Measured properties

- LuBa2Cu3O7: superconducting temperature (measured) 89.5 K